For Li₂Pd₃B, the gap is zero.

YPd₃ is a metal (Eg = 0 eV).